Cu2GeS3 (monoclinic, superstructure cell, unique axis c) by measurement -> unit cell a = 7.464 Å, b = 22.38 Å, c = 10.64 Å
TiCu4 (Au4Zr type) by measurement -> unit cell a = 4.522 Å
IrSe2 (IrSe2 type (oP24)) by measurement -> unit cell a = 20.94 Å, b = 3.74 Å, c = 5.93 Å
LaB6 (Pm-3m, CaB6 type, Al-flux grown, 298 K) by measurement -> unit cell a = 4.157 Å